## Au (native mineral, zero frequency)
Measured results
resistivity: 2.4 μΩ cm

## Cs (ideal, residual resistivity subtracted, 273 K)
Measured results
resistivity: 18 μΩ cm